Laboratory data

## Au (Fm-3m, fcc, 273 K)
Experimental results
Seebeck coefficient: 1.7 μV/K

## Sb (rhombohedral, along c, 500 K)
Experimental results
Seebeck coefficient: 28 μV/K

## Ba7.65Ga14.42Si31.93 (Pm-3n, polycrystal, 1.4e+21 carriers per cm³, type-I clathrate, n-type, 298 K)
Experimental results
Seebeck coefficient: -41.6 μV/K

## Ca (older Pb reference scale, 300 K)
Experimental results
Seebeck coefficient: 10.3 μV/K

## NiSi
Experimental results
Seebeck coefficient: 8 μV/K

## Si (2.7e+19 carriers per cm³, n-type, As-doped, density is donor concentration)
Experimental results
Seebeck coefficient: -306 μV/K

## Ir (373 K)
Experimental results
Seebeck coefficient: 0.9 μV/K

## Pt (273 K)
Experimental results
Seebeck coefficient: -4.4 μV/K